Values from experiment

As measured, CaCl2 (C35) is found to have a unit cell of a = 6.261 Å, b = 6.429 Å, c = 4.167 Å.